Measured properties

Measurements on SrSO4 (at 589 nm, celestine, least principal value) yield a refractive index of 1.619. Measurements on Mg2CO3(OH)2(H2O)3 (at 589 nm, artinite) yield a refractive index of 1.534.